Reported measurements

Experiment gives YCo4B a saturation moment per atom of 0.5 μB.
Experiment gives GdCo5 (P6/mmm, CaCu5 type, 1.4 K) a saturation moment per atom of 0.22 μB.
Experiment gives PrOs2 (0 K) a saturation moment per atom of 0.33 μB.
Experiment gives Co2Cr0.6Fe0.4Al (film, Heusler, epitaxial film) a saturation moment per atom of 0.85 μB.
Experiments find that ErNi2Fe2B (at 7.5 T, 4.2 K) has a saturation moment per atom of 0.63 μB.
Experiment gives Fe (film, 5.5 monolayer film on Ag(001), covered by Ag, film average) a saturation moment per atom of 2.6 μB.
Experiment gives Sr1.76La0.16Ba0.08FeMoO6 (I4/m, polycrystal, tetragonal double perovskite, 11.8% Fe/Mo antisite disorder) a saturation moment per atom of 0.33 μB.
Experiment gives MnSb (293 K) a saturation moment per atom of 1.6 μB.
Experiment gives FeV2O4 (spinel, 4 K) a saturation moment per atom of 0.15 μB.
Experiments find that Tm2Fe17N2.7 (P63/mmc, Th2Ni17 type, 4.2 K) has a saturation moment per atom of 1.4 μB.
Experiments find that GdIr2 (Fd-3m, MgCu2 type, 0 K) has a saturation moment per atom of 2.3 μB.
Experiments find that Fe0.9Zr0.1 (amorphous, approximate, printed per Fe atom) has a saturation moment per atom of 1.4 μB.
Experiment gives TbFe11Ti (I4/mmm, ThMn12 type, 4.2 K) a saturation moment per atom of 0.75 μB.
Experiment gives Er1.2Pr0.8Co13Fe4 (4.2 K) a saturation moment per atom of 1.3 μB.
Experiments find that Y2Co14B (4.2 K) has a saturation moment per atom of 1.1 μB.
Experiment gives Co2FeGa (at 4.2 or 5 K) a saturation moment per atom of 1.3 μB.
Experiment gives Ni3Mn (Pm-3m, Cu3Au type, ordered, 0 K) a saturation moment per atom of 1.1 μB.
Experiment gives YFeNi4 a saturation moment per atom of 0.6 μB.
Experiment gives Co2Cr0.6Fe0.4Al (film, Heusler, epitaxial film, low temperature) a saturation moment per atom of 0.88 μB.
Experiment gives HoFeO3 (orthoferrite, weak ferromagnetic moment of canted antiferromagnet) a saturation moment per atom of 0.0082 μB.
Experiments find that Fe2P (hexagonal) has a saturation moment per atom of 0.98 μB.
Experiments find that NiPtF6 (4.2 K) has a saturation moment per atom of 0.14 μB.
Experiments find that Ba2Zn2Fe12O22 (R-3m, Y-type hexaferrite, 0 K) has a saturation moment per atom of 0.48 μB.
Experiments find that Fe2.8Al0.2O4 has a saturation moment per atom of 0.49 μB.